compound & method & melting point [°C] \\
\hline
Na4MnCl6 (incongruent) & experiment & 445 \\
ReF6 (body-centred cubic, triple point) & experiment & 18.5 \\
Be5B & experiment & 1160 \\
SbCl5 & experiment & 3 \\
Tl4PbSe3 (congruent) & experiment & 519 \\
K2Hg3Ge2S8 (incongruent) & experiment & 580 \\
As (R-3m, rhombohedral) & experiment & 814 \\
MgO (Fm-3m, periclase) & experiment & 2802 \\